Reported measurements

[measured] PtFe3N (cubic, 293 K): unit cell = a = 3.857 Å
[measured] NiFe1.55Al0.45O4 (Fd-3m, spinel): unit cell = a = 8.277 Å
[measured] LiNi0.5Co0.2Mn0.3O2 (powder, layered, hexagonal, 8.3% Ni in Li layer): unit cell = a = 2.872 Å
[measured] UPt2 (distorted Ni2In type): unit cell = a = 5.6 Å, b = 9.68 Å, c = 4.12 Å
[measured] Na0.35Bi0.35Sr0.3TiO3 (ceramic, cubic perovskite, 298 K): unit cell = a = 3.904 Å
[measured] CoAl2O4 (Fd-3m, polycrystal, spinel): unit cell = a = 8.103 Å
[measured] Ti0.506Al0.494N (film, fcc, sputtered film, N content assumed stoichiometric): unit cell = a = 4.16 Å
[measured] Co0.1Mg0.9Ga2O4 (Fd-3m, spinel): unit cell = a = 8.3 Å
[measured] Rh2Sn (Ni2Si type): unit cell = a = 8.209 Å, b = 5.52 Å, c = 4.221 Å
[measured] LaOFeAs (P4/nmm, 300 K): unit cell = a = 4.033 Å, c = 8.741 Å
[measured] Gd2.1Co16.8 (R-3m, Th2Zn17 type): unit cell = a = 8.431 Å, c = 12.09 Å
[measured] GeI2 (hexagonal): unit cell = a = 4.249 Å, c = 6.833 Å